Measured properties

## AlAs (zincblende)
Measured results
zone-centre TO phonon: 364 cm⁻¹

## In0.2Ga0.8As (F-43m, film, zincblende, GaAs-type mode, 298 K)
Measured results
zone-centre TO phonon: 269 cm⁻¹

## Cd0.8Zn0.2Te (CdTe-like mode, 300 K)
Measured results
zone-centre TO phonon: 145.6 cm⁻¹

## ZnO (A1)
Measured results
zone-centre TO phonon: 380 cm⁻¹

## RbF
Measured results
zone-centre TO phonon: 154 cm⁻¹

## Hg0.61Cd0.39Te (F-43m, film, zincblende, CdTe-like mode, p-type, 4.2 to 50 K)
Measured results
zone-centre TO phonon: 144 cm⁻¹

## ZnS (F-43m, zincblende, 298 K)
Measured results
zone-centre TO phonon: 274 cm⁻¹

## NH4Cl (III, ordered CsCl type, 150 K)
Measured results
zone-centre TO phonon: 183 cm⁻¹

## InP (semi-insulating, Fe-doped, 298 K)
Measured results
zone-centre TO phonon: 303.7 cm⁻¹

## ZnO (P63mc, wurtzite, A1, along c)
Measured results
zone-centre TO phonon: 377 cm⁻¹

## ZnO (P63mc, wurtzite, E1 (E perpendicular to c))
Measured results
zone-centre TO phonon: 407 cm⁻¹

## AlN (wurtzite, A1, extrapolated to 0 K, 0 K)
Measured results
zone-centre TO phonon: 613 cm⁻¹

## MgO (Fm-3m, NaCl type)
Measured results
zone-centre TO phonon: 401 cm⁻¹

## MgO
Measured results
zone-centre TO phonon: 403 cm⁻¹